composition, source, refractive index
"GaN (P63mc, at 1550 nm, wurtzite)", experimental, 2.3
"TiO2 (Pbca, at 491.6 nm, brookite, middle principal value)", experimental, 2.677